- Lu6WO12 (R-3): unit cell (lab-measured) a = 9.618 Å, c = 9.145 Å
- K2Sn2S5 (monoclinic): unit cell (lab-measured) c = 11.517 Å
- Dy2V10O28(H2O)24 (triclinic): unit cell (lab-measured) a = 9.22 Å, b = 9.99 Å, c = 13.98 Å
- NH4I (P4/nmm, tetragonal, PH4I type, 173 K): unit cell (lab-measured) a = 6.18 Å, c = 4.37 Å
- Cu2PbSiS4 (α, trigonal): unit cell (lab-measured) c = 15.184 Å
- Ba2In2O5 (brownmillerite): unit cell (lab-measured) a = 6.096 Å, b = 16.868 Å, c = 5.996 Å
- PbWO4 (I41/a, scheelite): unit cell (lab-measured) a = 5.5 Å, c = 12.12 Å
- Ni3Ga2 (γ, NiAs type, Ga content given as 36 at.%): unit cell (lab-measured) a = 3.99 Å
- Cu2BaSnS4 (trigonal): unit cell (lab-measured) c = 15.833 Å
- Al3C2B48 (orthorhombic, c = 5.08 A modification, twinned low-temperature form): unit cell (lab-measured) a = 12.34 Å, b = 12.63 Å, c = 5.08 Å
- NbB (orthorhombic): unit cell (lab-measured) a = 3.298 Å, b = 8.724 Å, c = 3.166 Å
- Tm(PO3)3 (monoclinic C-form, Ic setting): unit cell (lab-measured) a = 11.278 Å, b = 20.01 Å, c = 10.077 Å
- USnAu (P63/mmc, CaIn2 type): unit cell (lab-measured) a = 4.717 Å, c = 7.208 Å
- La0.95Zn0.05FeO3 (powder, orthoferrite, nominal composition): unit cell (lab-measured) a = 5.568 Å, b = 7.849 Å, c = 5.548 Å
- W (bcc, vacuum annealed at 1400 C): unit cell (lab-measured) a = 3.168 Å
- Cr2BeO4 (olivine): unit cell (lab-measured) a = 9.792 Å, b = 5.663 Å, c = 4.555 Å